Values from experiment

Hg3Se2ZrBr6 (monoclinic) | measured | unit cell a = 13.51 Å, b = 7.57 Å, c = 7.02 Å
Yb2Mg3(SiO4)3 (Ia-3d, garnet) | measured | unit cell a = 12.02 Å
USb (Fm-3m, NaCl structure) | measured | unit cell a = 6.2 Å
FeI2 (CdI2 type) | measured | unit cell a = 4.05 Å, c = 6.76 Å
FeBr3 (R-3, D0_5) | measured | unit cell a = 6.42 Å, c = 18.4 Å
Na8Al6Si6O24(CO3) (cancrinite, hexagonal, approximate value, synthetic, grown hydrothermally below 600 C) | measured | unit cell a = 12.7 Å, c = 5.2 Å
W0.62C0.38 (Fm-3m, B1, approximately 38 at.% C) | measured | unit cell a = 4.22 Å
LiH2PO3 | measured | unit cell a = 5.17 Å, b = 11.02 Å, c = 5.06 Å
MnDy4Se7 | measured | unit cell a = 13.19 Å, b = 3.95 Å, c = 11.99 Å
NH4HF2 (orthorhombic) | measured | unit cell a = 8.43 Å, b = 8.18 Å, c = 3.69 Å
Pd2As (α, monoclinic, natural mineral with 3.23 wt% Ag and 1.38 wt% Au) | measured | unit cell a = 9.25 Å, b = 8.47 Å, c = 10.44 Å
Au2Na (cF24) | measured | unit cell a = 7.81 Å
Ho5Co6Sn18 (I41/acd, polycrystal, Tb5Rh6Sn18 type, 753 K) | measured | unit cell a = 13.63 Å, c = 27.29 Å
SmI3 (hexagonal) | measured | unit cell c = 20.8 Å
PtAs2 (Pa-3, sperrylite, pyrite type) | measured | unit cell a = 5.92 Å
WO2.98 (monoclinic, 298 K) | measured | unit cell a = 7.35 Å, b = 7.57 Å, c = 3.85 Å
Ti2PbC (211 MAX phase) | measured | unit cell a = 3.2 Å, c = 13.81 Å
Sn4Sb5 (P-3m1, Pb2Bi2Se5 type) | measured | unit cell a = 4.32 Å, c = 15.75 Å
Nd0.5Ca0.5Mn0.93Ga0.07O3 (powder, orthorhombic perovskite, 298 K) | measured | unit cell a = 5.4 Å, b = 7.6 Å, c = 5.38 Å
Dy (α' orthorhombic, 85 K) | measured | unit cell a = 3.6 Å, b = 6.18 Å, c = 5.68 Å
Na2Ca2(CO3)3 (shortite) | measured | unit cell a = 4.99 Å, b = 10.99 Å, c = 7.11 Å
TlSbO3 (P6322, 2Hb) | measured | unit cell a = 5.31 Å, c = 14.25 Å
GaP (F-43m, zincblende, table headed low temperature) | measured | unit cell a = 5.45 Å
PrFe0.7Ni0.3O3 (powder, orthorhombic perovskite) | measured | unit cell a = 5.52 Å, b = 7.74 Å, c = 5.46 Å